Values from experiment

composition	density (experimental) [g/cm³]
Gd2(SO4)3(H2O)8 (monoclinic)	3
Ir (300 K)	23
MgSO3(H2O)6 (R3, calculated from lattice constants)	1.7
CuPbTeO5 (monoclinic, calculated from X-ray cell)	7.5
SnCl2(H2O)2 (specific gravity, 297.15 K)	2.6
TlBiTe2 (R-3m, rhombohedral, experimental density)	8.1
Pb2(SO4)O (C2/m, lanarkite, calculated from X-ray cell)	7
Mo0.516Nb0.484 (298 K)	9.4
Yb	7
CrN (Fm-3m, powder, NaCl type, X-ray density)	6.1
Ag (whisker)	10
UAl3 (simple cubic)	6.8
Ru2P	9.9
Ca3Fe2(SiO4)3 (andradite)	3.8
CaZn2Si2O7(H2O) (junitoite, specific gravity of mineral)	3.5
Al2O3 (ceramic, hot isostatically pressed, medical grade)	4
NaCN (orthorhombic, 279 K)	1.6
LaN	6.7
Ag5SbS4 (stephanite, specific gravity of mineral)	6.2
SiC (hexagonal, 293 K)	3.2
NaMnPO4 (natrophilite, natural mineral, minor Fe for Mn)	3.4
NiSO4(H2O)7 (morenosite)	2
Sb2S3 (from specific gravity, 293 K)	4.6
Po (β, 298 K)	9.4
NaCa2Si3O8(OH) (P-1, pectolite-1A, calculated from X-ray cell)	2.9
Cu (given as specific gravity, 293 K)	8.9
AlBeSiO4(OH) (euclase, approximate, natural mineral)	3
NiO	6.9
Na6Mg(SO4)4 (P21/c, vanthoffite, specific gravity)	2.7
Al2O3 (ceramic, true specific gravity, 99.2% Al2O3)	4
Si3N4 (β)	3.2
CaMn0.5Ta0.5O3 (orthorhombic perovskite)	5.8